Laboratory data

[measured] Zn: elastic constant C44 = 37.9 GPa
[measured] Nb0.933W0.067 (Im-3m, bcc, 300 K): elastic constant C44 = 31.7 GPa
[measured] Ca3(VO4)2 (R3c, II, trigonal): elastic constant C44 = 31.67 GPa
[measured] Co (P63/mmc, ε, hcp): elastic constant C44 = 71 GPa
[measured] Fe0.95O (cubic, 298 K): elastic constant C44 = 46 GPa
[measured] Ru (P63/mmc, hcp, 300 K): elastic constant C44 = 181 GPa
[measured] Fe0.94Si0.06 (cubic, 298 K): elastic constant C44 = 122.3 GPa
[measured] C (Fd-3m, diamond, 293 K): elastic constant C44 = 577 GPa
[measured] KCl (extrapolated to 0 K, 0 K): elastic constant C44 = 6.7 GPa
[measured] LiC6 (stage 1): elastic constant C44 = 10 GPa
[measured] V (bcc): elastic constant C44 = 46 GPa
[measured] Al4SiO8 (mullite, rounded value, 298 K): elastic constant C44 = 110 GPa
[measured] Ni3Al: elastic constant C44 = 132 GPa
[measured] Au (Fm-3m, fcc, 300 K): elastic constant C44 = 42.4 GPa
[measured] Au (Fm-3m, fcc, 300 K): elastic constant C44 = 41.95 GPa
[measured] HgS (cinnabar): elastic constant C44 = 21.4 GPa
[measured] KCl (Fm-3m, sylvite, 298 K): elastic constant C44 = 6.27 GPa
[measured] Nb (Im-3m, bcc, 298 K): elastic constant C44 = 28.2 GPa
[measured] EuSe (Fm-3m, NaCl type): elastic constant C44 = 22.8 GPa
[measured] SiC (hexagonal (4H, 6H), one value given for both 4H and 6H): elastic constant C44 = 169 GPa
[measured] SiO2 (α-quartz, 298 K): elastic constant C44 = 57.8 GPa
[measured] Al (adiabatic, 373 K): elastic constant C44 = 26.7 GPa
[measured] V: elastic constant C44 = 42.6 GPa
[measured] Ti (P63/mmc, hcp, 298 K): elastic constant C44 = 46.7 GPa